When GaSc (BCr type) is measured, the unit cell is a = 4.02 Å, b = 10.21 Å, c = 3.89 Å. When CrSb2 (loellingite) is measured, the unit cell is a = 6.03 Å. When Lu2O3 (Ia-3, D5_3 (bixbyite type)) is measured, the unit cell is a = 10.39 Å. Researchers measured Pb (Fm-3m, fcc, 293 K) and found that its unit cell is a = 4.94 Å.